Reported measurements

formula	density (experimental) [g/cm³]
Pt (bulk literature value)	21.5
Sr2CdGe2OS6 (tetragonal, X-ray density)	3.715
NaNbO3 (theoretical (X-ray) density)	4.57
Na2Ca(SO4)2 (glauberite, mineral, from specific gravity)	2.77
TeO3 (288 to 298 K)	5.08
SrBr2(H2O)6 (P321)	2.386
NH4Cl (solid, printed as specific gravity)	1.53
Pu (η, body-centred tetragonal, phase stable at 450-472 C)	16
Mg3Si2O5(OH)4 (C2/m, clinochrysotile 2Mcl, calculated from X-ray cell)	2.6
NaAl3Si3O10(OH)2 (paragonite, 298 K)	2.85
Al2O3 (R-3c, sapphire, given as relative density)	4
TiB2 (particulate, typical value)	4.5
AlCl3 (C2/m, D015)	2.44
ZnSb2O6 (ordonezite)	6.64
Cr2AlC (theoretical (full) density)	5.23
P2S5 (triclinic)	2.03